Experimental results

As measured, Cr(OH)3 is found to have a formation enthalpy of -249.3 kcal/mol.
As measured, B2O3 (298 K) is found to have a formation enthalpy of -304.6 kcal/mol.